## NaF (Fm-3m, rock-salt)
Experimental results
zone-centre LO phonon: 427 cm⁻¹

## InSb (F-43m, zincblende, 77 K)
Experimental results
zone-centre LO phonon: 191 cm⁻¹

## CdSe0.35Te0.65 (F-43m, zincblende, CdTe-like mode, 300 K)
Experimental results
zone-centre LO phonon: 158 cm⁻¹

## In0.53Ga0.47As (only a single LO mode observed)
Experimental results
zone-centre LO phonon: 270.5 cm⁻¹

## GaAs (F-43m, zincblende, 298 K)
Experimental results
zone-centre LO phonon: 291 cm⁻¹

## InSb (F-43m, zincblende)
Experimental results
zone-centre LO phonon: 193 cm⁻¹

## ZnO (P63mc, powder, wurtzite, E1, combustion powder calcined at 1200 C)
Experimental results
zone-centre LO phonon: 586 cm⁻¹

## ZnS (F-43m, zincblende, 298 K)
Experimental results
zone-centre LO phonon: 352 cm⁻¹

## GaP (F-43m, zincblende, 300 K)
Experimental results
zone-centre LO phonon: 401.9 cm⁻¹

## CeO2 (F1u mode)
Experimental results
zone-centre LO phonon: 597 cm⁻¹

## ZnO (2 K)
Experimental results
zone-centre LO phonon: 581 cm⁻¹

## CdS (wurtzite, E1, in the basal plane)
Experimental results
zone-centre LO phonon: 304 cm⁻¹

## GaAs
Experimental results
zone-centre LO phonon: 297 cm⁻¹

## GaAs (cubic)
Experimental results
zone-centre LO phonon: 292 cm⁻¹

## GaN (cubic, 298 K)
Experimental results
zone-centre LO phonon: 739 cm⁻¹

## RbCl (Fm-3m, NaCl structure, 80 K)
Experimental results
zone-centre LO phonon: 173 cm⁻¹

## CuBr (from phonon structure interval of free-exciton excitation spectrum, low temperature)
Experimental results
zone-centre LO phonon: 164 cm⁻¹

## ZnO (298 K)
Experimental results
zone-centre LO phonon: 587 cm⁻¹

## NaCl
Experimental results
zone-centre LO phonon: 260 cm⁻¹

## Mn0.3Cd0.7Te (F-43m, zincblende, LO1, CdTe-like mode of two-mode alloy, 77 K)
Experimental results
zone-centre LO phonon: 165 cm⁻¹

## GaN (P63mc, wurtzite, A1, zero-pressure value from fit, 298 K)
Experimental results
zone-centre LO phonon: 736.4 cm⁻¹

## Ga0.47In0.53As (InAs-like mode of two-mode alloy)
Experimental results
zone-centre LO phonon: 233 cm⁻¹

## CdSe (A1, 77 K)
Experimental results
zone-centre LO phonon: 214 cm⁻¹

## GaAs (F-43m, zincblende, semi-insulating, 298 K)
Experimental results
zone-centre LO phonon: 291.5 cm⁻¹

## CdS0.77Se0.23 (A1, upper of two modes, along c)
Experimental results
zone-centre LO phonon: 295 cm⁻¹

## NaCl
Experimental results
zone-centre LO phonon: 271 cm⁻¹

## InP (298 K)
Experimental results
zone-centre LO phonon: 347.5 cm⁻¹

## ZnO (P63mc, film, wurtzite, E1, single-layer nanocrystalline film)
Experimental results
zone-centre LO phonon: 584 cm⁻¹

## GaAs (77 K)
Experimental results
zone-centre LO phonon: 286 cm⁻¹

## CaO (Fm-3m, rocksalt)
Experimental results
zone-centre LO phonon: 570 cm⁻¹

## GaP (zincblende)
Experimental results
zone-centre LO phonon: 403 cm⁻¹

## CdTe (F-43m, zincblende, 300 K)
Experimental results
zone-centre LO phonon: 170 cm⁻¹